{"formula": "TaC", "source": "measured", "melting point [°C]": 3740}
{"formula": "Ta", "source": "measured", "melting point [°C]": 3020}
{"formula": "Mg2Pb (Fm-3m, antifluorite, congruent)", "source": "measured", "melting point [°C]": 549}
{"formula": "SOCl2", "source": "measured", "melting point [°C]": -106}
{"formula": "USi", "source": "measured", "melting point [°C]": 1598}
{"formula": "K (Im-3m, bcc)", "source": "measured", "melting point [°C]": 63.8}
{"formula": "WSi2 (I4/mmm, C11)", "source": "measured", "melting point [°C]": 2164}
{"formula": "Fe0.81Ni1.19As (congruent, composition converted from wt%)", "source": "measured", "melting point [°C]": 851}
{"formula": "RbTeCl3 (congruent)", "source": "measured", "melting point [°C]": 554}
{"formula": "Na2Mo2O7", "source": "measured", "melting point [°C]": 615}
{"formula": "TlCdCl3 (congruent)", "source": "measured", "melting point [°C]": 430}
{"formula": "Cd (freezing point)", "source": "measured", "melting point [°C]": 321}
{"formula": "SrSm2S4 (cubic)", "source": "measured", "melting point [°C]": 1880}
{"formula": "CuGaSe2 (I-42d, chalcopyrite)", "source": "measured", "melting point [°C]": 1070}
{"formula": "Sn3S4", "source": "measured", "melting point [°C]": 710}
{"formula": "CsBr", "source": "measured", "melting point [°C]": 638}
{"formula": "NaCl (rocksalt)", "source": "measured", "melting point [°C]": 800}
{"formula": "CsSrCl3", "source": "measured", "melting point [°C]": 834}
{"formula": "SmCl3(H2O)6", "source": "measured", "melting point [°C]": 147}
{"formula": "Rb4Ge4Se12 (congruent)", "source": "measured", "melting point [°C]": 345}
{"formula": "CeO2", "source": "measured", "melting point [°C]": 2600}
{"formula": "Al (EC grade conductor aluminum)", "source": "measured", "melting point [°C]": 660}
{"formula": "PbSe (cubic)", "source": "measured", "melting point [°C]": 1065}
{"formula": "BaB8O13 (orthorhombic)", "source": "measured", "melting point [°C]": 889}